Reported measurements

Dy2O2CO3 (I4/mmm) was studied experimentally, and its unit cell equals a = 3.93 Å, c = 12.9 Å. As measured, VN (film, fcc) is found to have a unit cell of a = 4.134 Å. As measured, Sb2Te3 (tetradymite, 298 K) is found to have a unit cell of a = 4.264 Å, c = 30.458 Å. As measured, Nd2Pb3Sn3S12 (orthorhombic) is found to have a unit cell of a = 3.936 Å, b = 20.049 Å, c = 11.68 Å. BaSi (TlI type) was studied experimentally, and its unit cell equals a = 5.028 Å, b = 11.929 Å, c = 4.131 Å. Ti (α) was studied experimentally, and its unit cell equals a = 2.951 Å, c = 4.684 Å. As measured, TlBa2CaCu2O7 (1212 type, single Tl-O layer, nominal O7) is found to have a unit cell of a = 3.847 Å, c = 12.74 Å. Ca5(PO4)3Cl (chlorapatite, monoclinic, natural mineral, minor F and OH) was studied experimentally, and its unit cell equals a = 9.606 Å, c = 6.785 Å. Al4.5Si1.5O9.75 (mullite) was studied experimentally, and its unit cell equals a = 7.543 Å, b = 7.692 Å, c = 2.884 Å. BaSe2 (ThC2 type) was studied experimentally, and its unit cell equals a = 9.82 Å, b = 4.929 Å, c = 9.335 Å. EuCl2(H2O)2 was studied experimentally, and its unit cell equals a = 11.661 Å, b = 6.404 Å, c = 6.694 Å. LiGaS2 (β-NaFeO2 type) was studied experimentally, and its unit cell equals a = 6.519 Å, b = 7.872 Å, c = 6.238 Å.